Values from experiment

Task: give the experimental result for MoS2 (at 589 nm, middle principal value).
Answer: refractive index 4.3

Q: What refractive index has been measured for Ni2SiO4 (at 589 nm, orthorhombic, greatest principal value)?
A: 2.

Q: What refractive index has been measured for K2TiSi6O15 (at 589 nm, davanite, greatest principal value)?
A: 1.7.

Task: give the experimental result for GaSb (F-43m, at 827 nm, zincblende).
Answer: refractive index 4.4

Q: What refractive index has been measured for K2Zn(SO4)2(H2O)6 (at 656 nm, least principal value)?
A: 1.5.

Q: What refractive index has been measured for Ca2ThSi8O20 (I422, at 589 nm, ekanite, along c)?
A: 1.6.

Q: What refractive index has been measured for Ca2SiO4 (at 589 nm, β, middle principal value)?
A: 1.7.

Task: give the experimental result for NaH2AsO4(H2O) (at 671 nm, orthorhombic, least principal value).
Answer: refractive index 1.5

Q: What refractive index has been measured for BeAl2O4 (at 589 nm, orthorhombic, middle principal value)?
A: 1.7.

Q: What refractive index has been measured for InSb (at 488 nm, 298 K)?
A: 3.5.

Task: give the experimental result for Al2O3 (powder, filler pigment).
Answer: refractive index 1.7

Q: What refractive index has been measured for As10Ge30S60 (amorphous, film, at 632.8 nm, before light exposure, film under 100 nm thick)?
A: 2.3.

Task: give the experimental result for NH4Al(SO4)2(H2O)12 (at 656.3 nm, cubic (ammonia alum)).
Answer: refractive index 1.5

Task: give the experimental result for Y3Al2Al3O12 (at 589 nm, yttrogarnet).
Answer: refractive index 1.8

Task: give the experimental result for Mn3Al2(SiO4)3 (Ia-3d, at 589 nm, spessartine, approximate, near-pure mineral).
Answer: refractive index 1.8

Task: give the experimental result for Nd2(SO4)3(H2O)8 (at 589 nm, monoclinic, middle principal value).
Answer: refractive index 1.6